Measured properties

According to lab measurements, Fe3(PO4)2(H2O)8 (vivianite, at radio frequencies) has a static permittivity of 6.1.